Reported measurements

By experiment, one obtains for SiO2 (amorphous, film, sputtered film) a longitudinal speed of sound of 5000 m/s. By experiment, one obtains for Zn4Si2O7(OH)2(H2O) (hemimorphite, near a-b plane; along = direction cosines, along [-0.998,-0.051,0.029], 298 K) a longitudinal speed of sound of 5066 m/s.